compound & method & ferroelectric Curie temperature [°C] \\
\hline
Na0.5Bi4.5Ti4O15 (four-layer Aurivillius) & experiment & 655 \\
LiTaO3 (R3c, approximate value) & experiment & 630 \\
K0.5Na0.5NbO3 (ceramic) & experiment & 395 \\
PbNb2O6 (orthorhombic tungsten bronze) & experiment & 570 \\